| compound | second-harmonic coefficient [pm/V], lab-measured |
|---|---|
| KTiOAsO4 (mm2, d32, fundamental 1064 nm where available) | 3.7 |
| AgGaS2 (at 1060 nm, d36) | 17.5 |
| LiB3O5 (d32) | 0.84 |
| Ba2NaNb5O15 (d32) | 13.1 |
| RbH2PO4 (at 1060 nm, d36) | 0.4 |
| BaB2O4 (at 1064 nm, β, d31) | 0.08 |
| MgBaF4 (at 1064 nm, d32, relative to d11 of SiO2) | 0.039 |
| HgGa2S4 (at 1064 nm, d36, absolute value, relative to d11 of quartz) | 24 |